Laboratory data

When Nd (P63/mmc, dhcp (ABAC), hexagonal sites) is measured, the Néel temperature is 19 K. When Mn (I-43m, α) is measured, the Néel temperature is 94 K.